Values from experiment

Task: give the experimental result for Zr (hexagonal, 298 K).
Answer: elastic constant C13 65.3 GPa

Task: give the experimental result for (NH4)2SO4 (293 K).
Answer: elastic constant C13 15.8 GPa

Q: What elastic constant C13 has been measured for GeO2 (P42/mnm, rutile structure, 298 K)?
A: 187.4 GPa.

Q: What elastic constant C13 has been measured for Na0.44Ca0.56Al1.56Si2.44O8 (plagioclase, twinned natural crystal, treated as monoclinic)?
A: 44.1 GPa.

Task: give the experimental result for Zr.
Answer: elastic constant C13 67 GPa

Q: What elastic constant C13 has been measured for Al6Si2O13 (mullite)?
A: 96.2 GPa.

Q: What elastic constant C13 has been measured for HgIn2Te4 (I-42m, defect stannite, 77 K or room temperature)?
A: 21.8 GPa.

Q: What elastic constant C13 has been measured for (NH4)2SO4?
A: 15.7 GPa.

Task: give the experimental result for TiO2 (rutile).
Answer: elastic constant C13 136.2 GPa

Task: give the experimental result for Al2O3 (corundum, 298 K).
Answer: elastic constant C13 116 GPa

Task: give the experimental result for ZnO (zincite, 293 K).
Answer: elastic constant C13 101.3 GPa

Q: What elastic constant C13 has been measured for Li2B4O7 (tetragonal (4mm))?
A: 33.5 GPa.